In the laboratory, Co (lattice self-diffusion, for Co) shows an activation energy of diffusion of 2.94 eV.
According to lab measurements, Be (P63/mmc, hcp, for Be, in the basal plane, 836 to 1343 K) has an activation energy of diffusion of 1.63 eV.
In the laboratory, Si (self-interstitial contribution to self-diffusion, for Si) shows an activation energy of diffusion of 4.95 eV.
According to lab measurements, TiCuH1.4 (amorphous, high-temperature limit, non-Arrhenius below, for H, 355 to 415 K) has an activation energy of diffusion of 0.42 eV.
In the laboratory, Si (positive-vacancy component, scales with p/ni, for B) shows an activation energy of diffusion of 3.46 eV.
According to lab measurements, NaCl (Fm-3m, NaCl type, for Na, 843 to 1063 K) has an activation energy of diffusion of 1.61 eV.
According to lab measurements, RbC24 (stage-2 graphite intercalation compound, for Rb) has an activation energy of diffusion of 0.063 eV.
In the laboratory, Si (monatomic hydrogen, for H) shows an activation energy of diffusion of 0.48 eV.
In the laboratory, Si (singly negative defect component, equilibrium, for P) shows an activation energy of diffusion of 4 eV.
In the laboratory, SiO2 (amorphous, film, from ion drift mobility, for Na) shows an activation energy of diffusion of 0.44 eV.
According to lab measurements, Ni (heavily deuterium-charged, elastic interactions raise value, for D) has an activation energy of diffusion of 0.42 eV.
According to lab measurements, Ni (for Fe, 1478 to 1669 K) has an activation energy of diffusion of 2.79 eV.
According to lab measurements, Si (low impurity concentration, for Al, along [111]) has an activation energy of diffusion of 3.36 eV.
According to lab measurements, ZnO (effective diffusivity, O-rich conditions, for Li, 723 to 873 K) has an activation energy of diffusion of 1.34 eV.
According to lab measurements, NaCl (Fm-3m, NaCl structure, for Cl, 653 to 993 K) has an activation energy of diffusion of 2.55 eV.
According to lab measurements, Pb (self-diffusion, lattice, for Pb) has an activation energy of diffusion of 1.21 eV.
According to lab measurements, CdTe (surface related effects, for Cu) has an activation energy of diffusion of 0.64 eV.
According to lab measurements, CdTe (for O, 473 to 923 K) has an activation energy of diffusion of 1.22 eV.
In the laboratory, Si (for Sb) shows an activation energy of diffusion of 3.9 eV.
In the laboratory, Ni75Al25 (Pm-3m, L1_2, for Ni) shows an activation energy of diffusion of 3.15 eV.
In the laboratory, Al (bulk self-diffusion, for Al) shows an activation energy of diffusion of 1.4 eV.
In the laboratory, Fe2O3 (lattice diffusion, for O) shows an activation energy of diffusion of 3.3788 eV.
According to lab measurements, Pd (α, for H, 233 to 493 K) has an activation energy of diffusion of 0.226 eV.
In the laboratory, Ag (dilute, for Sb, 733 to 1223 K) shows an activation energy of diffusion of 1.66 eV.